Reported measurements

According to lab measurements, MgF2 (P42/mnm, polycrystal, rutile) has a transverse speed of sound of 4.14 km/s.
In the laboratory, Na2Al2Si3O10(H2O)2 (natrolite, displacement along [001], along [110]) shows a transverse speed of sound of 3.12 km/s.
According to lab measurements, Pb5(GeO4)(VO4)2 (polarised along z, along y) has a transverse speed of sound of 1.49 km/s.
According to lab measurements, SiO2 (quartz, displacement along [10-10], along [-12-10]) has a transverse speed of sound of 3.297 km/s.
According to lab measurements, BP (F-43m, zincblende, TA2 mode, along [110]) has a transverse speed of sound of 7.3 km/s.
In the laboratory, Mg2SiO4 (wadsleyite) shows a transverse speed of sound of 5.73 km/s.
According to lab measurements, Se (amorphous, 290 K) has a transverse speed of sound of 0.96 km/s.
In the laboratory, SrO (Fm-3m, rock salt, Hill average from single-crystal constants, 300 K) shows a transverse speed of sound of 3.43 km/s.
According to lab measurements, Fe0.92O (Fm-3m, rock salt, Hill average of single-crystal constants, 298 K) has a transverse speed of sound of 2.849 km/s.
According to lab measurements, Fe0.7Ni0.3 (polycrystal, fcc, austenitic, 30% Ni, 298 K) has a transverse speed of sound of 2.69 km/s.
In the laboratory, BeO (ceramic, sample density 2.84 g/cm3, not fully dense) shows a transverse speed of sound of 7.03 km/s.
In the laboratory, As2Se3 (amorphous, 290 K) shows a transverse speed of sound of 1.29 km/s.